Laboratory data

PbMg0.2367Nb0.4733Ti0.29O3 (short circuit, 33 mode, along poling direction) by measurement -> Young's modulus 17 GPa
Co73Si15B12 (amorphous) by measurement -> Young's modulus 88 GPa
ZrB2 (297 K) by measurement -> Young's modulus 503 GPa
SiC (ceramic, 1533 K) by measurement -> Young's modulus 400 GPa
WC (hexagonal, 293 K) by measurement -> Young's modulus 708 GPa
Ta by measurement -> Young's modulus 193 GPa
Y3Al5O12 (Ia-3d, ceramic, garnet, Nd-doped laser ceramic) by measurement -> Young's modulus 284 GPa
AlN (ceramic, hexagonal) by measurement -> Young's modulus 308 GPa
Au (bonding wire) by measurement -> Young's modulus 73 GPa
Au (polycrystal) by measurement -> Young's modulus 79 GPa
MgAl2O4 (ceramic, spinel, sample density 3.510 g/cm3, 298 K) by measurement -> Young's modulus 264 GPa
TaC0.99 (Fm-3m, polycrystal, B1, 298 K) by measurement -> Young's modulus 560 GPa
Au (fcc, along [110]) by measurement -> Young's modulus 81 GPa
TiNi (polycrystal, superelastic alloy, from indentation unloading, 298 K) by measurement -> Young's modulus 50 GPa
Mo (bcc, 1273 K) by measurement -> Young's modulus 269 GPa
Ti0.754Zr0.134Cr0.112N (film, arc-deposited coating under residual compressive stress, 298 K) by measurement -> Young's modulus 405 GPa